| compound | Knoop hardness [kgf/mm²], measured |
|---|---|
| SiO2 (amorphous, fused silica, 298 K) | 500 |
| BaF2 (Fm-3m, (100) face, CaF2 type, along [100]) | 87 |
| SiO2 (amorphous, fused silica, 200 g load) | 461 |
| Al23O27N5 (ceramic, cubic ALON, 293 K) | 1970 |
| NbC ((001) face, along [1-10], 298 K) | 2420 |
| MgF2 (ceramic, hot pressed) | 576 |
| GaAs (F-43m, zinc-blende) | 750 |
| TiC (100 g load, random crystal orientation, 298 K) | 2470 |